Experimental results

Eu2(SO4)3(H2O)8 (monoclinic, 298.15 K) | experimental | heat capacity 612.2 J/(mol K)
Sn (298.15 K) | experimental | heat capacity 26.83 J/(mol K)
Fe2O3 (hematite) | experimental | heat capacity 105 J/(mol K)
KClO3 (298 K) | experimental | heat capacity 100.4 J/(mol K)
NpSb (298 K) | experimental | heat capacity 48.9 J/(mol K)
BaO (298.6 K) | experimental | heat capacity 46.48 J/(mol K)
Ir (298.15 K) | experimental | heat capacity 24.95 J/(mol K)
Ta (labelled c_v in source, 293 K) | experimental | heat capacity 25 J/(mol K)
SiC (hexagonal) | experimental | heat capacity 25.2 J/(mol K)
P (α white, 298 K) | experimental | heat capacity 23.8 J/(mol K)
Nb (at STP) | experimental | heat capacity 24.9 J/(mol K)
Fe3C (cementite, 298 K) | experimental | heat capacity 105.86 J/(mol K)
CaF2 | experimental | heat capacity 67.03 J/(mol K)
Pt (293 K) | experimental | heat capacity 26.7 J/(mol K)
Rh (300 K) | experimental | heat capacity 24.9 J/(mol K)
Mg (99.8% Mg, 298 K) | experimental | heat capacity 25.4 J/(mol K)
Nb (mean over 0-100 C, 273 to 373 K) | experimental | heat capacity 25.1 J/(mol K)
BaSO4 (298 K) | experimental | heat capacity 102.1 J/(mol K)
HfC (Fm-3m, B1) | experimental | heat capacity 37.4 J/(mol K)
SiC (CVD material, 298 K) | experimental | heat capacity 29.4 J/(mol K)
CuSO4(H2O)5 (291 K) | experimental | heat capacity 281 J/(mol K)
Ni (normal conditions) | experimental | heat capacity 26 J/(mol K)
Na (298 K) | experimental | heat capacity 28.22 J/(mol K)
Sn (grey, 298 K) | experimental | heat capacity 25.8 J/(mol K)
Mn2O3 (298 K) | experimental | heat capacity 98.7 J/(mol K)
BN (P63/mmc, h-BN, 300 K) | experimental | heat capacity 19.92 J/(mol K)
Fe2O3 (298.15 K) | experimental | heat capacity 104.8 J/(mol K)
CaMgSi2O6 (diopside, 298 K) | experimental | heat capacity 178 J/(mol K)
Sr (Fm-3m, fcc, 298 K) | experimental | heat capacity 26.3 J/(mol K)
BaTiO3 (296 K) | experimental | heat capacity 94.5 J/(mol K)
TiO (α, 298 K) | experimental | heat capacity 39.96 J/(mol K)
Cd3(SO4)3(H2O)8 (298 K) | experimental | heat capacity 638 J/(mol K)